LiMo6S8
Band gap: 0 eV

MoIr
Band gap: 0 eV